BTa2 is metallic, so its band gap is 0 eV.

E_g(Sr5Ta4O15) = 4.75 eV.

Consider samarium orthotantalate, which has a band gap of about 3.68 eV.

NiTa2 is a metal (E_g = 0 eV).

Ta3Rh has no band gap: it is a metal.

RhTa is metallic, so its band gap is 0 eV.